compound	Néel temperature (lab-measured) [K]
NH4MnCl3	105
MnSe2 (Pa-3, pyrite)	56
Sm3Ga5O12 (garnet)	0.97
Er2Fe3Si5 (P4/mnc, Sc2Fe3Si5 type)	2.9
Mn3Zn0.93N (polycrystal, antiperovskite)	185
Sc2FeRu5B2	13
PrSn3	7.3
Fe2O3 (α)	953